Measured properties

In the laboratory, Re (hexagonal) shows a heat of fusion of 34 kJ/mol.

In the laboratory, MnSiO3 shows a heat of fusion of 67 kJ/mol.

According to lab measurements, Al has a heat of fusion of 11 kJ/mol.

According to lab measurements, NaBO2 has a heat of fusion of 33 kJ/mol.

In the laboratory, SnS shows a heat of fusion of 32 kJ/mol.

According to lab measurements, NiBr2 has a heat of fusion of 54 kJ/mol.

In the laboratory, Li shows a heat of fusion of 2.9 kJ/mol.

According to lab measurements, CdBr2 (hexagonal) has a heat of fusion of 34 kJ/mol.